| formula | monoclinic angle β [°], experimental |
|---|---|
| MgAl2(SO4)4(H2O)22 (pickeringite) | 95 |